Values from experiment

- Y3Al5O12 (Ia-3d, garnet, Nd-doped): density (measured) 4.56 g/cm³
- In (tetragonal, 273 K): density (measured) 7.36 g/cm³
- AlN (hexagonal, point group 6mm): density (measured) 3.26 g/cm³
- FeTeO3(OH)(H2O) (P21/c, sonoraite, calculated from X-ray cell): density (measured) 4.179 g/cm³